composition & method & unit cell \\
\hline
AgCuSe (orthorhombic, phase coexisting with Cu2Se in Ag0.4Cu1.6Se crystal, 293 K) & experiment & a = 4.102 Å, b = 20.362 Å, c = 6.292 Å \\
Ni5Zr (F-43m, powder, AuBe5 type) & experiment & a = 6.707 Å \\
NaYF4 (P63/m, hexagonal) & experiment & a = 5.95 Å, c = 3.52 Å \\
LiMnPO4 (olivine, Pmnb setting) & experiment & a = 6.108 Å, b = 10.455 Å, c = 4.75 Å \\
LiAl0.05Mn0.95O2 (powder, monoclinic) & experiment & a = 5.419 Å, b = 2.802 Å, c = 5.381 Å \\
CdHo4S7 (monoclinic) & experiment & a = 12.6 Å, b = 3.8 Å, c = 11.35 Å \\
K3B3O3F6 & experiment & a = 10.126 Å, b = 14.88 Å, c = 9.662 Å \\
YAlO3 (GdFeO3-type perovskite, ambient conditions) & experiment & a = 5.18 Å, b = 5.33 Å, c = 7.375 Å \\